Values from experiment

compound	band gap (experimental) [eV]
YNbO4	4.1
CdS (film, approximate value, solar cell buffer layer)	2.4